{"formula": "CeS (293 K)", "source": "experimental", "thermal conductivity [W/(m K)]": 9.41}
{"formula": "InAs (lattice part, doped to Seebeck coefficient of 200 uV/K, 298 K)", "source": "experimental", "thermal conductivity [W/(m K)]": 30}